By experiment, one obtains for MnCO3 (at 589 nm, rhodochrosite, natural mineral, along c) a refractive index of 1.597.
Measurements on Cd2MgCl6(H2O)12 (at 589 nm, middle principal value, 298 K) yield a refractive index of 1.5331.